Reported measurements

Experiment gives NaMgF3 (neighborite) a density of 3.03 g/cm³. Experiment gives Ca(UO2)2(PO4)2(H2O)10 (autunite, printed as specific gravity) a density of 3.15 g/cm³. Experiment gives AgI (iodargyrite) a density of 5.69 g/cm³. Experiment gives La2O2S (293 K) a density of 5.87 g/cm³. Experiments find that FeTiO3 (ilmenite, 298 K) has a density of 4.75 g/cm³. Experiment gives P (yellow, specific gravity 60/60 F, 289 K) a density of 1.82 g/cm³. Experiment gives Fe2O3 (hematite, given as specific gravity) a density of 5.25 g/cm³. Experiment gives RbI (initial density of shock-compression sample) a density of 3.5 g/cm³. Experiments find that PbCrO4 (P21/c, crocoite) has a density of 5.99 g/cm³. Experiment gives BaGa2GeS6 (trigonal, X-ray density) a density of 3.89 g/cm³. Experiments find that YVO4 (zircon type, synthetic) has a density of 4.25 g/cm³. Experiments find that LiI (6Li isotope, Eu-doped scintillator) has a density of 4.08 g/cm³. Experiment gives Ca3Fe2Si3O12 (andradite garnet (demantoid)) a density of 3.85 g/cm³. Experiment gives Ca12Al14O33 (I-43d, cubic) a density of 2.7 g/cm³. Experiments find that MoS2 (P63/mmc, molybdenite, synthetic) has a density of 5.06 g/cm³. Experiment gives Ca(Ho0.5Nb0.5)O3 (perovskite-type) a density of 5.549 g/cm³.